Nb2Be17 is a metal ($E_g$ = 0 eV). Be22Mo is a metal ($E_g$ = 0 eV).